U (polycrystal, alpha, 533 K) | experimental | Poisson's ratio 0.26
Co (P63/mmc, α (hcp), 298 K) | experimental | Poisson's ratio 0.31
H2O (ice, isotropic average from single-crystal elastic constants, 257 K) | experimental | Poisson's ratio 0.32
SiO2 (amorphous, Corning 7957 fused silica) | experimental | Poisson's ratio 0.16
CaF2 | experimental | Poisson's ratio 0.29
Cu (polycrystal, worked, 291 K) | experimental | Poisson's ratio 0.34
Si3N4 (ceramic, bearing ball material) | experimental | Poisson's ratio 0.27
Zr0.85Y0.15O1.925 (Fm-3m, polycrystal, fluorite, 298 K) | experimental | Poisson's ratio 0.31
MgAl2O4 (isotropic aggregate average, 1000 K) | experimental | Poisson's ratio 0.28
Mg (polycrystal, as-extruded, textured, shear polarised along transverse direction, 298 K) | experimental | Poisson's ratio 0.28
Fe (Im-3m, α, 298 K) | experimental | Poisson's ratio 0.29
TaC0.99 (polycrystal, 298 K) | experimental | Poisson's ratio 0.21
B4C (ceramic, derived from measured wave speeds) | experimental | Poisson's ratio 0.17
TiC (bulk value) | experimental | Poisson's ratio 0.19
Si3N4 (ceramic, bearing-type ball) | experimental | Poisson's ratio 0.22
Be (293 K) | experimental | Poisson's ratio 0.05